Values from experiment

composition, source, bond length [Å]
"Zr70Pd30 (icosahedral quasicrystal, for Zr-Pd)", experimental, 2.9
"FeP2 (Pnnm, marcasite/loellingite type, for P-P, 298 K)", experimental, 2.2
"Al2SiO5 (P-1, kyanite, for Si-O)", experimental, 1.6
"Li2S (Fm-3m, antifluorite, for Li-S)", experimental, 2.5
"MnP4 (P-1, 2L triclinic, average, P atoms with three P neighbours, for P-P)", experimental, 2.2
"Cs2SeCl6 (cubic, for Se-Cl)", experimental, 2.4
"LaOAgS (P4/nmm, for La-O)", experimental, 2.4
"LiF (Fm-3m, NaCl structure, for Li-F, 1023 K)", experimental, 2.1